Experiments find that ZrF4 has a monoclinic angle β of 94.5 °.
Experiments find that (Pb4O2Al(OH)5)2(S2O3)2H2(S2O3)(H2O)5 (dinilawiite) has a monoclinic angle β of 107.28 °.
Experiments find that S (β-S8 monoclinic) has a monoclinic angle β of 96.7 °.
Experiments find that YTa0.95Nb0.05O4 (powder, M' (monoclinic), Eu-activated phosphor, Li2SO4 flux) has a monoclinic angle β of 96.45 °.
Experiment gives CaFe12(OH)12(H2O)4(PO4)8 (dufrenite) a monoclinic angle β of 111.2 °.
Experiment gives TmRb(PO3)4 (type IV) a monoclinic angle β of 106.28 °.
Experiment gives H2Pt(OH)6 (monoclinic) a monoclinic angle β of 93.54 °.
Experiments find that Se (monoclinic) has a monoclinic angle β of 90.81 °.
Experiments find that Na4SnSe4(H2O)16 (monoclinic) has a monoclinic angle β of 92.1 °.
Experiment gives ErCl3 (AlCl3 type, 298 K) a monoclinic angle β of 110.7 °.
Experiments find that AgTh2(PO4)3 (298 K) has a monoclinic angle β of 101.1 °.
Experiments find that O (monoclinic) has a monoclinic angle β of 132.53 °.